Reported measurements

[measured] Pb(Mg0.3333Nb0.6667)0.72Ti0.28O3 (along [001] poling axis, constant stress, multidomain, along [001], 298 K): static permittivity = 5479
[measured] Ba0.5Sr0.5TiO3 (ceramic, cubic, at 1 kHz, grain size 0.28 um, loss tangent 1.31, 298 K): static permittivity = 1182
[measured] NdTiNbO6 (ceramic, at 4.93 GHz): static permittivity = 52
[measured] BaSO4 (barite, at about 100 Hz, along b): static permittivity = 11.91
[measured] CdS: static permittivity = 8.6
[measured] Mg3CoNb2O9 (ceramic, ordered corundum-type, at microwave frequencies): static permittivity = 12.3
[measured] FeCO3 (siderite, at about 100 MHz, in the basal plane): static permittivity = 7.82
[measured] Al0.91Sc0.09N (film, c-axis oriented sputtered film, along c, 298 K): static permittivity = 12.37